| Compound | $E_g$ (eV) |
|---|---|
| CoP₃ | 0.43 |
| YOs₄P₁₂ | 0 |
| Pa | 0 |
| Pb₄SeBr₆ | 1.6 |